Experimental results

composition	activation energy of diffusion (experimental) [kJ/mol]
W (for Li, 1363 to 1503 K)	173.8
Si (for Sb)	381
FeO (for Fe, 973 to 1273 K)	126.4
Nb (chemical diffusion, for N, 1073 to 1873 K)	162.6
Pu (δ, chemical diffusion, 2.5-6.5 at% Ga, for Ga, 673 to 807 K)	138.3
Zr0.95Mo0.05 (polycrystal, for Zr, 1473 to 1773 K)	175.8
Mo0.06U0.94 (γ, chemical interdiffusion, for Mo)	221.9
Nb0.05Zr0.95 (polycrystal, for Nb, 1473 to 1773 K)	209.5
GaAs (for Te, 1270 to 1370 K)	193
W (bcc, high-temperature part of curved Arrhenius plot, for W, 1705 to 3409 K)	665.7
Er (for Er, in the basal plane, 1479 to 1684 K)	302.58
KCl (for Pb, 500 to 750 K)	96.5